{"formula": "Ca (enthalpy of formation of monatomic gas at 298 K, 298 K)", "source": "measured", "cohesive energy [kJ/mol]": 178}
{"formula": "Pr (atomisation enthalpy at 298 K, 298 K)", "source": "measured", "cohesive energy [kJ/mol]": 356}
{"formula": "Ra (atomisation enthalpy at 298 K from standard-state element, 298 K)", "source": "measured", "cohesive energy [kJ/mol]": 159}
{"formula": "S", "source": "measured", "cohesive energy [kJ/mol]": 277}